Laboratory data

According to lab measurements, BaAl2Si2O8 (paracelsian) has a unit cell of a = 9.08 Å, b = 9.58 Å, c = 8.58 Å.

According to lab measurements, Cd2La8(SiO4)6O2 (P63/m, apatite) has a unit cell of a = 9.64 Å, c = 7.09 Å.